Reported measurements

compound, source, density [g/cm³]
"Fe (over 99.9% pure, 298 K)", lab-measured, 7.9
AlO(OH) (boehmite (γ)), lab-measured, 3.01
"Bi4PbTe7 (P-3m1, kochkarite, calculated from X-ray cell)", lab-measured, 7.89
Mg6Cr2(OH)16CO3(H2O)4 (stichtite), lab-measured, 2.1
Pr2(SO4)3 (289 K), lab-measured, 3.72
"Hg2GeSe4 (tetragonal, low-temperature modification, direct experimental density, not X-ray)", lab-measured, 7.09
"CuLa3SnS7 (hexagonal, calculated from X-ray cell)", lab-measured, 4.922
TiCl2 (P-3m1), lab-measured, 3.13
Ag0.88Ce3GeS7 (hexagonal), lab-measured, 4.939
V10O24(H2O)12 (bariandite), lab-measured, 2.7
"Pd3S (Ama2, orthorhombic high-temperature phase, quenched)", lab-measured, 9.57
BeFe2Al6O12 (pehrmanite), lab-measured, 4.08
SrSO4 (celestine), lab-measured, 3.96
"N2 (solid, relative density of solid, 21 K)", lab-measured, 1.026
"Na2AlSi3O8(OH) (P-1, ussingite, calculated from X-ray cell)", lab-measured, 2.51
Tm (printed as specific gravity), lab-measured, 9.314
"PbCO3 (Pnma, cerussite)", lab-measured, 6.552
"TiO2 (P42/mnm, rutile, given as specific gravity)", lab-measured, 4.17
"Al2(PO4)F2(OH)(H2O)7 (Fddd, fluellite, natural, Stenna Gwyn)", lab-measured, 2.17
"SrYb2S4 (I-43d, Th3P4 type)", lab-measured, 6.24
"Ta (Im-3m, bcc, 298 K)", lab-measured, 16.66
CsClO3 (R3m), lab-measured, 3.568
Al2O3 (platelets), lab-measured, 3.986
"Rb4PdAu2Cl12 (cubic, from lattice constant)", lab-measured, 3.894
Ti0.7V0.3C0.5 (fcc), lab-measured, 4.638
"Cu (fcc, solid at melting point, 1356 K)", lab-measured, 8.32
"Al13Co4 (Pmn21, orthorhombic)", lab-measured, 3.966
"K2U6O19(H2O)11 (Pnnm, compreignacite, calculated from X-ray cell)", lab-measured, 5.13
Ag (near STP), lab-measured, 10.501
"AlN (P63mc, X-ray density)", lab-measured, 3.262
"MgCl2 (R-3m, chloromagnesite)", lab-measured, 2.325
"ZrSiO4 (zircon, high zircon, natural gem)", lab-measured, 4.7